Laboratory data

| formula | longitudinal speed of sound [m/s], measured |
|---|---|
| SiO2 (quartz, X cut, piezoelectric thickness mode, along a) | 5747 |
| Pb (bulk, 293 K) | 2050 |